Sr3AlSb3
Gap: 0.7 eV

SrNi2P2
Gap: 0 eV

Ba0.6Sr0.4TiO3
Gap: 3.1 eV

Sr3Ge2O4Se3
Gap: 2.96 eV